Laboratory data

Researchers measured ZnSe (film, approximate) and found that its refractive index is 2.6.
Researchers measured ZnCs2(SO4)2(H2O)6 (at 589 nm, least principal value, 298 K) and found that its refractive index is 1.5.
When (CaO)3(Fe2O3)(CaCO3)(H2O)12 (at 589 nm, in the basal plane) is measured, the refractive index is 1.6.
Researchers measured Ca2Mg0.2Al1.6Si1.2O7 (at 589 nm, melilite, in the basal plane) and found that its refractive index is 1.7.
Researchers measured SiO2 (amorphous, film, at 1550 nm) and found that its refractive index is 1.5.
When Si (at 10600 nm, 293 K) is measured, the refractive index is 3.4.
When Ag3AsS3 (proustite, along c) is measured, the refractive index is 2.5.
When ZnSe (at 633 nm, cubic) is measured, the refractive index is 2.6.